Experimental results

Experiment gives CsTbSiS4 (orthorhombic) a unit cell of a = 6.351 Å, b = 6.68 Å, c = 17.692 Å.

Experiment gives InFeCuO4 (R-3m, (1,1)-type) a unit cell of a = 3.374 Å.

Experiment gives KNbO3 (orthorhombic, 298 K) a unit cell of b = 3.973 Å.

Experiments find that Pb5Sb4S11 (β, orthorhombic, axis setting with b near 404 pm) has a unit cell of a = 23.53 Å, b = 4.038 Å, c = 21.273 Å.

Experiments find that Cu2.19Ba6Mn0.81Sn4S16 (cubic) has a unit cell of a = 14.591 Å.

Experiment gives Ni (fcc) a unit cell of a = 3.51 Å.

Experiments find that Ir3La7 (P63mc, D10_2) has a unit cell of a = 10.235 Å, c = 6.473 Å.

Experiment gives PrCd2 (P-3m1, CdI2 type) a unit cell of a = 5.035 Å, c = 3.466 Å.

Experiments find that Cu2S (chalcocite) has a unit cell of a = 15.235 Å, b = 11.885 Å, c = 13.496 Å.

Experiments find that C28Ba(NH3)4 (graphite intercalation compound, stacking repeat distance) has a unit cell of c = 9.79 Å.

Experiment gives TaBr5 (orthorhombic) a unit cell of c = 18.6 Å.

Experiment gives Na(UO2)(PO3)3 (monoclinic P21/c) a unit cell of a = 7.07 Å, b = 13.481 Å, c = 9.66 Å.